Reported measurements

- LiMn2O4 (polycrystal, highly (111)-oriented wafer): Young's modulus (experimental) 96 GPa
- ZnS (ceramic, sintered): Young's modulus (experimental) 86 GPa